compound & method & thermal conductivity [W/(m K)] \\
\hline
Lu2O3 (Ia-3, bixbyite) & experiment & 13 \\
Ca0.076Zr0.924O1.924 (ceramic, 600 K) & experiment & 2 \\
Pd (smoothed fit to data, 200 K) & experiment & 69 \\
MgAl2O4 (spinel, 244 K) & experiment & 17 \\
Al2O3 (α, dense, 2173 K) & experiment & 6.3 \\
PuB2 (P6/mmm, AlB2 type) & experiment & 17 \\
CsI (293 K) & experiment & 1.3 \\
ZnO (along c, 100 K) & experiment & 210 \\
Ni (99.94% pure, 273 K) & experiment & 93 \\
MgAl2O4 (Fd-3m, ceramic, spinel) & experiment & 7.6 \\
Si3N4 (ceramic, hot pressed) & experiment & 42 \\
Al2O3 (ceramic, 298 K) & experiment & 26 \\
Ta3Al & experiment & 8.8 \\
K2Bi8Se13 (β, total, oriented ingot, not corrected for radiation loss, 298 K) & experiment & 1.3 \\
Ga (along a, 173.2 K) & experiment & 43 \\
BN (P63/mmc, hexagonal, pyrolytic BN, along c, 300 K) & experiment & 1.5 \\
TiB2 (ceramic, hot-pressed at 1700 C, no additive, 298 K) & experiment & 68 \\
Cu3SbSe3 (polycrystal, spark plasma sintered, 80 nm grains, 550 K) & experiment & 0.26 \\
Al2O3 (ceramic, α, sintered, near theoretical density) & experiment & 36 \\
GdCa4O(BO3)3 (Yb-doped laser crystal) & experiment & 2.1 \\
BeO (ceramic, α, 99.5% pure, density 2.90 g/cm3, 673 K) & experiment & 84 \\
Bi2Te3 (film, undoped, electrodeposited, polycrystalline) & experiment & 1.3 \\
BeO (ceramic, substrate ceramic, 298 K) & experiment & 250 \\
Ag (very pure, 573 K) & experiment & 406 \\